Measured properties

compound & method & Curie temperature [°C] \\
\hline
Fe0.76Al0.24 (13 Al : 87 Fe, taken as weight percent) & experiment & 500 \\
MnBi (high-temperature phase, quenched) & experiment & 180 \\
Co5Y (hexagonal) & experiment & 630 \\
FeBe2 (P63/mmc, MgZn2 type) & experiment & 521 \\
Fe2.82Ti0.18O4 & experiment & 470 \\
Mn3.2Zn0.8N (Mn4N type, approximate value) & experiment & -110 \\
Fe2B (tetragonal) & experiment & 742 \\
Y0.4Sm0.7Lu1.3Ca0.6Fe4.4Ge0.6O12 (Ia-3d, film, garnet) & experiment & 220 \\
MgFe2O4 (spinel, fraction 0.09 of A sites occupied by Mg) & experiment & 410 \\
MgFe2O4 (spinel, 0.23 Mg on A sites) & experiment & 331 \\
Fe2O3 (maghemite (γ), sample with small amounts of impurities) & experiment & 645 \\
Fe2.92Ti0.08O4 (Fd-3m, inverse spinel) & experiment & 524 \\
YFeO3 (weak ferromagnet, canted spins) & experiment & 369.9 \\
Fe (α) & experiment & 769 \\
Mn54Al45C1 (P4/mmm, τ, L1_0, melt-spun and annealed ribbon) & experiment & 292 \\
Fe0.512Ni0.488 (polycrystal, 50% Ni taken as wt%) & experiment & 440 \\
Fe80P13C7 (amorphous, rapidly quenched ribbon) & experiment & 340 \\